Laboratory data

[lab-measured] BaFeSi4O10 (at 589 nm, gillespite, in the basal plane): refractive index = 1.621
[lab-measured] CaTiSiO5 (at 589 nm, titanite, middle principal value): refractive index = 1.907
[lab-measured] CaSO4(H2O)2 (at 589 nm, gypsum, middle principal value): refractive index = 1.52
[lab-measured] NH4HF2 (at 589 nm, solid, middle principal value): refractive index = 1.385
[lab-measured] SiC (at 1060 nm, 298 K): refractive index = 2.6
[lab-measured] Ag2CO3(NH3)4(H2O) (at 589 nm, greatest principal value): refractive index = 1.68
[lab-measured] SiO1.5 (film): refractive index = 1.55
[lab-measured] TiO2 (P42/mnm, at 486 nm, rutile): refractive index = 2.718
[lab-measured] Ca2SiO4 (at 589 nm, monoclinic, least principal value): refractive index = 1.717
[lab-measured] NaAl2(AlSi3O10)(OH)2 (at 589 nm, paragonite, single listed index): refractive index = 1.6
[lab-measured] AgGaSe2 (I-42d, at 10600 nm, chalcopyrite, along c): refractive index = 2.56
[lab-measured] K4CaV10O28(H2O)12 (at 589 nm, least principal value): refractive index = 1.78